Q: What unit cell has been measured for GdCl3(H2O)6 (298 K)?
A: b = 6.523 Å.

Task: give the experimental result for AgBiSe2 (Fm-3m, cubic, high-temperature phase, above about 580 K).
Answer: unit cell a = 5.832 Å

Q: What unit cell has been measured for MnSe (Fm-3m, rock-salt (B1))?
A: a = 5.459 Å.

Q: What unit cell has been measured for InAlCdO4 (R-3m, (1,1)-type)?
A: c = 27.5 Å.

Q: What unit cell has been measured for PbAs2S4 (P-31c, trigonal, hydrothermally synthesised)?
A: a = 6.9 Å, c = 7.19 Å.

Q: What unit cell has been measured for SO2 (orthorhombic)?
A: a = 6.04 Å, b = 6.09 Å, c = 5.95 Å.

Task: give the experimental result for CoTe (P63/mmc, NiAs type, nominal composition).
Answer: unit cell a = 3.89 Å

Task: give the experimental result for Fe4Gd1.14B4.
Answer: unit cell a = 7.051 Å, b = 7.051 Å, c = 27.33 Å

Q: What unit cell has been measured for Am (powder, cubic, metastable, stacking faults, slight AmO impurity)?
A: a = 4.894 Å.

Task: give the experimental result for Hg5Ga2Te8 (zincblende with superlattice, 298 K).
Answer: unit cell a = 6.235 Å

Task: give the experimental result for HfV2 (Fd-3m, C15 (MgCu2 type)).
Answer: unit cell a = 7.37 Å

Task: give the experimental result for Fe (Im-3m, bcc, delta phase, 1663 K).
Answer: unit cell a = 2.932 Å

Q: What unit cell has been measured for Nb2PC (MAX phase)?
A: a = 3.28 Å, c = 11.5 Å.

Q: What unit cell has been measured for Pd34Se11 (P21/n setting)?
A: a = 21.413 Å, b = 5.504 Å, c = 12.03 Å.

Q: What unit cell has been measured for TlCu7S4 (I-4)?
A: a = 10.18 Å, c = 3.859 Å.

Q: What unit cell has been measured for UAsTe (I4/mmm)?
A: a = 4.148 Å, c = 17.254 Å.

Q: What unit cell has been measured for Ga0.83In0.17P (polycrystal, 300 K)?
A: a = 5.53 Å.

Task: give the experimental result for Ga7V6 (I-43m, Zn8Cu5 type).
Answer: unit cell a = 9.197 Å

Task: give the experimental result for CO (P63/mmc, β, 63 K).
Answer: unit cell c = 6.723 Å

Q: What unit cell has been measured for Fe(SO4)Cl(H2O)6 (xitieshanite)?
A: a = 14.102 Å, b = 6.908 Å, c = 10.673 Å.

Q: What unit cell has been measured for Fe3C (hexagonal)?
A: a = 2.75 Å, c = 4.34 Å.

Q: What unit cell has been measured for V3N (hexagonal close-packed)?
A: a = 2.835 Å, c = 4.541 Å.

Task: give the experimental result for La2Ir3Ge5 (U2Co3Si5 type).
Answer: unit cell a = 10.218 Å, b = 12.06 Å, c = 6.091 Å

Q: What unit cell has been measured for Ba(Ba0.5U0.5)O3 (perovskite, (NH4)3FeF6 type)?
A: a = 8.89 Å.